Experiment gives SiC (P63mc, 6H, indirect, approximate, 623 K) a band gap of 2.88 eV.
Experiment gives PbSe (Fm-3m, rocksalt, direct, 373 K) a band gap of 0.31 eV.